Values from experiment

## Cu4.06Fe0.63Sn0.31S5 (trigonal)
Measured results
unit cell: a = 3.79 Å, c = 43.05 Å

## CaFeSiO4 (olivine, Pbnm setting, 298 K)
Measured results
unit cell: a = 4.886 Å, b = 11.146 Å, c = 6.434 Å